Experimental results

When Gd (P63/mmc, hcp) is measured, the saturation moment per atom is 7.6 μB.